Reported measurements

Cu0.8536Zn0.1464 (273 K) was studied experimentally, and its resistivity equals 4.4 μΩ cm.
As measured, Pt0.863Ir0.099Ru0.038 is found to have a resistivity of 30 μΩ cm.